Laboratory data

In2Te3 (high-temperature, zincblende, 298 K) by measurement -> electron mobility 50 cm²/(V s)
Ga2O3 (film, β, Si-doped 1.2e18 cm-3, homoepitaxial film on (010), Hall, 298 K) by measurement -> electron mobility 72 cm²/(V s)
GaAs (film, 2.2e+14 carriers per cm³, n-type, Se-doped epitaxial layer, 300 K) by measurement -> electron mobility 6560 cm²/(V s)
GaAs (film, 2e+15 carriers per cm³, undoped n-type vapour-grown epitaxial layer; carrier density at 300 K, Hall, 77 K) by measurement -> electron mobility 48000 cm²/(V s)
PbTe (5e+16 carriers per cm³, n-type, 77 K) by measurement -> electron mobility 33200 cm²/(V s)
ZnO (film, at maximum conductivity, resistivity about 1e-4 ohm cm, Hall) by measurement -> electron mobility 120 cm²/(V s)
GaN (F-43m, film, 1e+16 carriers per cm³, cubic, undoped, n-type background, grown with NH3 on GaAs) by measurement -> electron mobility 70 cm²/(V s)
InAs (intrinsic, 298 K) by measurement -> electron mobility 40000 cm²/(V s)
Cd3As2 (tetragonal, n-type, vapor grown, Hall, 77 K) by measurement -> electron mobility 23700 cm²/(V s)
CsSb (P212121) by measurement -> electron mobility 500 cm²/(V s)
Ge (Fd-3m, diamond structure, guide value for pure material, 298 K) by measurement -> electron mobility 3800 cm²/(V s)
SnS2 (P-3m1, trigonal) by measurement -> electron mobility 50 cm²/(V s)